composition, source, melting point [°C]
"Co (freezing point, IPTS-68 scale)", lab-measured, 1494
W2B (tetragonal), lab-measured, 2670
K3Y(SO4)3 (incongruent), lab-measured, 930
BCl3, lab-measured, -108
"Na2SO4(H2O)10 (incongruent, dissolves in own water of hydration)", lab-measured, 32
"MgSiO3 (protoenstatite, incongruent)", lab-measured, 1557
"TiC (approximate, slightly carbon-deficient TiC(1-x), 0<x<0.05)", lab-measured, 3080
Co2B, lab-measured, 1259
"SrWO4 (I41/a, scheelite)", lab-measured, 1540
NaOH, lab-measured, 310
Pt0.826Rh0.174 (Pt-10 wt% Rh alloy), lab-measured, 1850
"EuSi2 (tetragonal, approximate)", lab-measured, 1500
Pu, lab-measured, 639.5
CdI2 (hexagonal), lab-measured, 387
Na6Si2O7(H2O)11, lab-measured, 88
"Y2O3 (cubic, congruent)", lab-measured, 2400
ReO3Cl, lab-measured, 4.5
Cr3C2, lab-measured, 1850
FeTe, lab-measured, 914
ThC2, lab-measured, 2650
AlCl3, lab-measured, 194
ZrC (approximate), lab-measured, 3530
"TiN0.90 (δ, congruent, 47.4 at.% N, under N2 above about 1 MPa)", lab-measured, 3290
SiO2, lab-measured, 1750
KPO3 (hexametaphosphate), lab-measured, 810
"RbCl0.42I0.58 (solid solution, melting minimum)", lab-measured, 560
CS2, lab-measured, -111.6
SO2 (Aea2), lab-measured, -75.5
Ho2O3, lab-measured, 2350
NH4SO3F, lab-measured, 244.7
S7NH (orthorhombic), lab-measured, 112.5
RhSi (β), lab-measured, 1452